In the laboratory, Cs2Hg6S7 (direct) shows a band gap of 1.64 eV.
In the laboratory, ZnS (approximate value) shows a band gap of 3.8 eV.
In the laboratory, InSb (magnetoabsorption, 4 K) shows a band gap of 0.24 eV.
In the laboratory, Si (Fd-3m, diamond, indirect, conduction band minimum near X) shows a band gap of 1.12 eV.
According to lab measurements, ZnTe (direct, low temperature) has a band gap of 2.39 eV.
In the laboratory, WSe2 (indirect, bulk) shows a band gap of 1.2 eV.
According to lab measurements, ZnSe (298 K) has a band gap of 2.73 eV.
In the laboratory, AlP (indirect (X valley), recommended low-temperature value) shows a band gap of 2.52 eV.
In the laboratory, ZnO (P63mc, wurtzite, direct, intrinsic, 298 K) shows a band gap of 3.4 eV.
In the laboratory, As2S3 shows a band gap of 2.4 eV.
According to lab measurements, Si (Cmcm, orthorhombic o-Si24 (CAS zeolite type), quasidirect, approximate) has a band gap of 1.3 eV.
In the laboratory, InP (F-43m, zinc blende) shows a band gap of 1.42 eV.